Some typical values of the band gap are 0 eV for Ce₃Al₁₁ and 0 eV for cerium sesquicarbide (Ce₂C₃).